{"formula": "CaV2O2(PO4)2(H2O)5 (at 589 nm, sincosite, approximate, relatively unaltered material, in the basal plane)", "source": "experimental", "refractive index": 1.7}
{"formula": "Si3N4 (at 589 nm, β, in the basal plane)", "source": "experimental", "refractive index": 2}
{"formula": "Pb2SO4F2 (C2/c, at 589 nm, grandreefite, greatest principal value)", "source": "experimental", "refractive index": 1.9}
{"formula": "ThO2 (at 589 nm, thorianite, natural mineral, minor U and rare earths)", "source": "experimental", "refractive index": 2.2}